Experimental results

Experiment gives KCr(SO4)2(H2O)12 (alum, 298 K) a density of 1.8 g/cm³.
Experiment gives NaAlSi3O8 (low albite) a density of 2.6 g/cm³.
Experiments find that Ag (soft, 288 K) has a density of 11 g/cm³.
Experiments find that Pu3Co (Cmcm, orthorhombic) has a density of 15 g/cm³.
Experiment gives InAs (1181 K) a density of 5.5 g/cm³.
Experiment gives CaAl2(Si2O7)(OH)2(H2O) (lawsonite, natural mineral, from specific gravity) a density of 3.1 g/cm³.
Experiment gives Os2B3 (hexagonal, theoretical density from lattice) a density of 14 g/cm³.
Experiments find that KTa2O5F (tetragonal bronze) has a density of 6.7 g/cm³.
Experiments find that Ba(Sc0.67W0.33)O3 (perovskite-type) has a density of 6.6 g/cm³.
Experiments find that OsS2 (Pa-3, erlichmanite (pyrite type), calculated from X-ray cell) has a density of 9.6 g/cm³.
Experiments find that SiO2 (cristobalite, specific gravity of natural mineral) has a density of 2.3 g/cm³.
Experiments find that Pb3Al(OH)6(SO4)(OH) (krivovichevite, calculated from X-ray cell) has a density of 5.2 g/cm³.